| composition | static permittivity, experimental |
|---|---|
| Al2O3 (ceramic, at 1 MHz, 99.5% Al2O3 ceramic) | 9.8 |